composition & method & elastic constant C44 [GPa] \\
\hline
Ti0.8619Cr0.1381 (Im-3m, β (bcc), brine quenched, 298 K) & experiment & 44.2 \\